Experimental results

Be (sintered, 293 K) was studied experimentally, and its thermal conductivity equals 155 W/(m K).
As measured, SiC (ceramic, α (6H with 4H and 15R), pressureless sintered with B and C additives, not fully dense, 1373 K) is found to have a thermal conductivity of 23 W/(m K).
As measured, Ce is found to have a thermal conductivity of 11.9 W/(m K).
As measured, SiC is found to have a thermal conductivity of 330 W/(m K).
Mg2SiO4 (ceramic, forsterite) was studied experimentally, and its thermal conductivity equals 3.3 W/(m K).
As measured, P (Cmce, film, black, orthorhombic, thickness above 15 nm, along zigzag) is found to have a thermal conductivity of 40 W/(m K).
As measured, S (293 K) is found to have a thermal conductivity of 0.265 W/(m K).
As measured, Ta2N (P63/mmc, hexagonal) is found to have a thermal conductivity of 10.04 W/(m K).